Laboratory data

formula, source, formation enthalpy [kJ/mol]
PbF2 (orthorhombic), measured, -664
NaCl (298 K), measured, -412
"BeBr2 (orthorhombic, 298 K)", measured, -355.6
CsBrO3 (298 K), measured, -374
UB4 (298 K), measured, -245.7
Lu(NO3)3(H2O)4 (tetrahydrate), measured, -2413.7
"AlF3 (hexagonal, 298 K)", measured, -1510.4
Nd2(SO4)3(H2O)8 (298.15 K), measured, -6381
SeO2 (298 K), measured, -231
"ReO3 (cubic, 298 K)", measured, -611
"LiAlSi4O10 (petalite, 298 K)", measured, -4871.6
"SiC (P63mc, 6H, 298 K)", measured, -65.2
Pr2(SeO3)3(H2SeO3)(H2O)5 (298.15 K), measured, -4833.9
"ZrC (Fm-3m, NaCl type, 298 K)", measured, -207.1
"K2Ca(SO4)2(H2O) (syngenite, 298 K)", measured, -3172
GdCl3(H2O)6 (298 K), measured, -2865
"ZrOBr2(H2O)8 (tetragonal, 298 K)", measured, -3471
"La2S3 (rhomb, 298 K)", measured, -1184.1
CuCl (298 K), measured, -137
"LaIn3 (Pm-3m, AuCu3 type, 298 K)", measured, -209
"CaSiO3 (wollastonite, 298 K)", measured, -1632
"Pd2MnGa (Fm-3m, L21)", measured, -218
AlTi3 (ε), measured, -110
"ZnO (hexagonal, 293 K)", measured, -348
CuS (298.15 K), measured, -52.8
"FeAl2O4 (hercynite, 298 K)", measured, -1966.5
PbSe, measured, -99.6
Ce2S3 (298 K), measured, -1188.3
KHF2 (298.15 K), measured, -927.7
PbSnSb4S8 (298 K), measured, -694.3
RbCl (298 K), measured, -435
"Li0.55UO3 (γ, 298.15 K)", measured, -1394.5